Experimental results

Zr (298 K) was studied experimentally, and its standard entropy equals 39 J/(mol K). GaSb (F-43m, zincblende, 298 K) was studied experimentally, and its standard entropy equals 75 J/(mol K).